BGGS (BaGa2GeS6)
Band gap: 3.26 eV

BaCuSeF
Band gap: 3.0 eV